Another example is LiZnP, with a band gap of 2.04 eV. CoPS has a 0.4 eV band gap.